Reported measurements

UGa3 (Pm-3m, Cu3Au type, for U-Ga) by measurement -> bond length 3.01 Å